Measured properties

As measured, YBa2Cu3O6.7 (ceramic, approximate, oxygen-deficient plateau) is found to have a superconducting temperature of 60 K.

As measured, W2B (I4/mcm, C16) is found to have a superconducting temperature of 3.18 K.

As measured, Mo2N (γ-Mo2N cubic, approximate) is found to have a superconducting temperature of 5 K.

YBa2Cu3O7 (zero-resistance value) was studied experimentally, and its superconducting temperature equals 90 K.

CuS (covellite, approximate) was studied experimentally, and its superconducting temperature equals 1.6 K.

NbAl0.24Ga0.05Ge0.05 (highest reported) was studied experimentally, and its superconducting temperature equals 20.4 K.

Nb3As (P42/n, Ti3P type) was studied experimentally, and its superconducting temperature equals 0.31 K.

Ba2Ca3Cu4O9 was studied experimentally, and its superconducting temperature equals 105 K.